Values from experiment

[measured] (ZrO2)0.9(Y2O3)0.1 (Fm-3m, fluorite, extrinsic, from log(conductivity x T) vs 1/T, includes defect association, for O): activation energy of ionic conduction = 0.85 eV
[measured] TlCl (conduction part of loss, above relaxation peaks): activation energy of ionic conduction = 0.44 eV
[measured] La0.5Li0.34TiO2.94 (perovskite, approximate, for Li): activation energy of ionic conduction = 0.3 eV
[measured] Na0.25Li0.75Zr2(PO4)3 (ceramic, NASICON, bulk (grain) contribution, mixed Na/Li conductor, 470 to 600 K): activation energy of ionic conduction = 0.36 eV
[measured] Li3.75Si0.75P0.25O4 (polycrystal, for Li, 303 to 503 K): activation energy of ionic conduction = 0.57 eV
[measured] SnF2 (γ, tetragonal, above the 443 K transition, for F): activation energy of ionic conduction = 0.76 eV
[measured] CaO (for O): activation energy of ionic conduction = 3.5 eV
[measured] H3OClO4 (orthorhombic, for H): activation energy of ionic conduction = 0.36 eV
[measured] NH4Cl (solid, from fit of sigma, 313 to 443 K): activation energy of ionic conduction = 1.15 eV
[measured] (NH4)1.00(H3O)0.67Mg0.67Al10.33O17 (β″-alumina, y = 0.67, before heating at 280 °C, for H, 298 to 443 K): activation energy of ionic conduction = 0.27 eV
[measured] PbI2 (high-temperature term, predominant above 275 C, for Pb): activation energy of ionic conduction = 1.3009 eV
[measured] KTiOAsO4 (flux grown, for K, along c): activation energy of ionic conduction = 0.5 eV
[measured] TlCl: activation energy of ionic conduction = 0.7842 eV
[measured] KAl11O17 (P63/mmc, beta alumina, ion-exchanged beta alumina, for K): activation energy of ionic conduction = 0.28 eV
[measured] Ce0.985Mn0.005Gd0.01O2 (ceramic, bulk (grain) conduction, oxygen-deficient O2-delta, for O): activation energy of ionic conduction = 0.65 eV
[measured] LiBr (polycrystal, for Li, 303 to 573 K): activation energy of ionic conduction = 0.56 eV
[measured] CdCl2 (533 to 793 K): activation energy of ionic conduction = 1.03 eV
[measured] NaI (Fm-3m, NaCl structure, 623 to 873 K): activation energy of ionic conduction = 1.23 eV
[measured] AgAl11O17 (for Ag): activation energy of ionic conduction = 0.18 eV
[measured] Pb0.83Y0.17SnF4.17 (polycrystal, above the inflection at 435-475 K, from σT Arrhenius plot, for F): activation energy of ionic conduction = 0.72 eV
[measured] Na2.84Ag1.16Co2(P2O7)2 (for Na, 783 to 903 K): activation energy of ionic conduction = 1.36 eV
[measured] Li3OCl0.5Br0.5 (anti-perovskite, for Li): activation energy of ionic conduction = 0.18 eV
[measured] Na0.3Bi0.7F2.4 (for F): activation energy of ionic conduction = 0.62 eV
[measured] Li10SnP2S12 (tetragonal, grain interior, for Li): activation energy of ionic conduction = 0.27 eV
[measured] KCl (extrinsic, low-temperature range, 523 to 723 K): activation energy of ionic conduction = 0.99099 eV
[measured] Ce0.8Sm0.2O1.9 (Fm-3m, ceramic, fluorite, for O): activation energy of ionic conduction = 0.87 eV
[measured] Ce0.85Sm0.1Nd0.05O2 (ceramic, total conductivity, oxygen-deficient O2-delta, for O): activation energy of ionic conduction = 0.98 eV
[measured] CuI (α, for Cu): activation energy of ionic conduction = 0.15 eV
[measured] Li9.42Si1.02P2.1S9.96O2.04 (for Li): activation energy of ionic conduction = 0.23 eV
[measured] (Mg0.1Hf0.9)1.0526Nb(PO4)3 (for Mg): activation energy of ionic conduction = 0.66 eV
[measured] Pb0.87Y0.13SnF4.13 (polycrystal, below the inflection at 435-475 K, from σT Arrhenius plot, for F): activation energy of ionic conduction = 0.24 eV
[measured] (ZrO2)0.88(Y2O3)0.12 (for O, 673 to 773 K): activation energy of ionic conduction = 1.2 eV